Reported measurements

Ho0.84Th0.16 (P63/mmc, hcp, planar ferromagnet) by measurement -> magnetic order ferromagnetic
MnSeO4 (Pnma, β, ZnSO4 type) by measurement -> magnetic order antiferromagnetic
Ca2CrWO6 (B-site ordered perovskite) by measurement -> magnetic order ferrimagnetic
Pr1.87Ce0.13CuO4 (oxygen content 4-y) by measurement -> magnetic order antiferromagnetic
Sr2VO4 (layered perovskite, tetragonal, oxygen-deficient Sr2VO(4-delta)) by measurement -> magnetic order antiferromagnetic
Fe11S12 (6c pyrrhotite, weak ferrimagnetism superimposed) by measurement -> magnetic order antiferromagnetic
BaIrO3 (9R, weak ferromagnetism) by measurement -> magnetic order ferromagnetic
Pr0.65Sr0.3Ca0.05MnO3 (Pnma, polycrystal, orthorhombic perovskite) by measurement -> magnetic order ferromagnetic
Ni3(Cr(CN)6)2(H2O)15 (polycrystal) by measurement -> magnetic order ferromagnetic
CaIrO3 (Cmcm, post-perovskite, stripe-type with spin canting) by measurement -> magnetic order antiferromagnetic
Fe0.942Si0.058 (3 wt% Si) by measurement -> magnetic order ferromagnetic
Fe3Se4 (NiAs-type) by measurement -> magnetic order ferrimagnetic
Nd3Fe62B14 (Im-3m) by measurement -> magnetic order ferromagnetic
Au2MnCu (B2) by measurement -> magnetic order antiferromagnetic
UNi0.8Fe0.2AlH2 (P-62m, powder, ZrNiAl type, H content approximate; partly decomposed sample) by measurement -> magnetic order ferromagnetic
FeO (rhombohedrally distorted NaCl type) by measurement -> magnetic order antiferromagnetic